Experimental results

By experiment, one obtains for TiO2 (I41/amd, anatase, visible light) a reflectance of 19 %.
Measurements on Fe (at 589 nm, α) yield a reflectance of 56 %.
By experiment, one obtains for Al (film, at 220 nm, freshly evaporated mirror coating, normal incidence) a reflectance of 92 %.
By experiment, one obtains for CuGaS2 (at 2500 nm) a reflectance of 21 %.